Laboratory data

formula	electronic permittivity (measured)
In2O3	4.08
RbF	1.926
Cd3As2	20
ZnTe	6.9
CaF2 (Fm-3m, fluorite)	2.045
RbCl (square of refractive index, labelled sodium D line)	2.19
KCl	2.22
CaSO4 (anhydrite, at optical frequencies, along a)	2.48